Values from experiment

According to lab measurements, LiYF4 has a Poisson's ratio of 0.32.
According to lab measurements, PbTe (300 K) has a Poisson's ratio of 0.28.
In the laboratory, Pb (commercially pure) shows a Poisson's ratio of 0.4.
According to lab measurements, SiC (polycrystal, cubic, 293 K) has a Poisson's ratio of 0.181.
According to lab measurements, Zr0.97Y0.06O2.03 (ceramic, tetragonal, under 0.6% voids) has a Poisson's ratio of 0.3124.
According to lab measurements, Co2SiO4 (olivine, Hill average of single-crystal constants, 298 K) has a Poisson's ratio of 0.316.
In the laboratory, Ni (cold drawn) shows a Poisson's ratio of 0.3.
According to lab measurements, MgO (isotropic solid, 298 K) has a Poisson's ratio of 0.19.